In the laboratory, LiNi0.5Co0.2Mn0.3O2 (R-3m, powder, α-NaFeO2 type, 2p3/2, Ni3+ component of fitted peak, for Ni) shows a core-level binding energy of 856 eV.

In the laboratory, B (1s (K1), relative to valence band top, for B) shows a core-level binding energy of 188 eV.

In the laboratory, FeS2 (Pa-3, pyrite, 2p3/2, C 1s at 284.6 eV, for Fe, 298 K) shows a core-level binding energy of 706.7 eV.

In the laboratory, Co2O3 (O 1s, average of database entries, for O) shows a core-level binding energy of 530.1 eV.

According to lab measurements, Al2Si2O5(OH)4 (kaolinite, 2p, C 1s = 284.4 eV reference, for Si) has a core-level binding energy of 102.25 eV.

In the laboratory, SiO2 (amorphous, film, 2p, native oxide on Si, for Si) shows a core-level binding energy of 103.88 eV.

In the laboratory, LaMnO3.15 (powder, 2p3/2, mixed Mn3+/Mn4+, for Mn) shows a core-level binding energy of 641.6 eV.

According to lab measurements, WO3 (film, 4f7/2, W6+, approximate, for W) has a core-level binding energy of 35 eV.

According to lab measurements, V2GeC (2p, for V) has a core-level binding energy of 512.5 eV.

In the laboratory, HfO2 (film, monoclinic, 1s, for O) shows a core-level binding energy of 530.9 eV.

According to lab measurements, Ti (M2,3 (3p), for Ti) has a core-level binding energy of 34 eV.

In the laboratory, KI (3p3/2, for I) shows a core-level binding energy of 874 eV.